Measured properties

compound & method & electron mobility [cm²/(V s)] \\
\hline
GaAs (F-43m, zincblende, approximate, doping below 1e15 cm-3, 77 K) & experiment & 150000 \\